Measured properties

Measurements on Na0.65WO3 (cubic, Hill average from measured single-crystal constants, elastic, 431 K) yield a Debye temperature of 487.1 K.

By experiment, one obtains for Cu (mean value fitted over temperature range, calorimetric, 14 to 773 K) a Debye temperature of 315 K.

By experiment, one obtains for Ca0.7Sr0.3F2 (diffraction) a Debye temperature of 356 K.

By experiment, one obtains for Ru (calorimetric) a Debye temperature of 400 K.